Experimental results

| compound | unit cell, measured |
|---|---|
| CuInTe2 (298 K) | a = 6.17 Å |
| CaAl2Si3O10(H2O)3 (scolecite, F1d1 setting) | a = 18.51 Å, b = 18.97 Å, c = 6.53 Å |
| Pb2U5O17(H2O)4 (curite) | a = 12.513 Å, b = 13.002 Å, c = 8.373 Å |
| Ca4IrO6 (R-3c, K4CdCl6 type) | a = 9.303 Å, c = 11.086 Å |
| Ag1.8Mn8O16 (I4/m, hollandite) | a = 9.725 Å, c = 2.885 Å |
| UHg4 (body-centred cubic, subcell, superstructure lines seen) | a = 3.63 Å |
| Mg10Si3O14(OH)4 (superhydrous B) | a = 5.089 Å, b = 13.968 Å, c = 8.696 Å |
| Ga0.47In0.53As (F-43m, zincblende, 300 K) | a = 5.867 Å |
| Ca (Im-3m, β, bcc, phase stable above 443 C) | a = 4.48 Å |
| ZnIn2S4 (polytype VI_b) | c = 74.04 Å |
| Ca6Sm2Na2(PO4)6F2 (P63/m, apatite) | a = 9.389 Å, c = 6.895 Å |
| Na2Ca2Al6Si9O30(H2O)8 (mesolite) | a = 18.41 Å, b = 56.65 Å, c = 6.55 Å |
| Cu3Sn (D0_a) | a = 5.49 Å |
| VSi2 (hexagonal) | a = 4.6 Å, c = 6.4 Å |
| RuCl3(NH3)3 (fac isomer) | a = 9.933 Å, b = 6.522 Å, c = 5.475 Å |
| In2O3 (cubic, 300 K) | a = 10.1 Å |
| Pu2O3 (cubic) | a = 11.03 Å |
| Hg0.6Ti0.4Ba2Ca2Cu3O8.4 (1223, nominal composition) | a = 3.851 Å, c = 15.707 Å |
| TaN (P-6m2, B_h) | a = 2.936 Å, c = 2.885 Å |
| Y2O2S (P-3m1, hexagonal La2O3 type) | a = 3.78 Å, c = 6.563 Å |
| Ca10(VO4)6(OH)2 (P63/m, apatite) | c = 6.981 Å |
| Fe3Al2(SiO4)3 (almandine) | a = 11.526 Å |
| CaMnO3 (orthorhombic perovskite) | a = 5.27 Å, b = 5.275 Å, c = 7.464 Å |
| Pb2Ca6MnSi6O18(SO4)2(OH)2(H2O)4 (roeblingite, monoclinic) | a = 13.27 Å |